Values from experiment

Q: What work function has been measured for Na (polycrystal, preferred literature value)?
A: 2.7 eV.

Q: What work function has been measured for Te (hexagonal)?
A: 4.95 eV.

Task: give the experimental result for BaO (Richardson constant 10^-2).
Answer: work function 0.99 eV

Task: give the experimental result for Ni ((100) face, from Richardson plot, 1250 to 1570 K).
Answer: work function 4.89 eV

Task: give the experimental result for Rb (polycrystal, 298 K).
Answer: work function 2.26 eV

Q: What work function has been measured for Cr?
A: 4.7 eV.

Task: give the experimental result for Ho2O3 (effective work function, Richardson constant 120, 1600 K).
Answer: work function 3.2 eV

Q: What work function has been measured for Ag?
A: 4.48 eV.

Task: give the experimental result for Ta ((112) face).
Answer: work function 4.35 eV

Q: What work function has been measured for Cs (photocathode, photoelectric threshold)?
A: 1.9 eV.

Task: give the experimental result for Ti (polycrystal, Richardson value with fitted prefactor).
Answer: work function 3.9 eV

Q: What work function has been measured for Li (polycrystal)?
A: 2.93 eV.

Q: What work function has been measured for W ((433) face, 78 K)?
A: 4.62 eV.

Q: What work function has been measured for Ta?
A: 4.25 eV.

Q: What work function has been measured for Au (film, electroless deposited)?
A: 5.1 eV.

Q: What work function has been measured for Al?
A: 4.3 eV.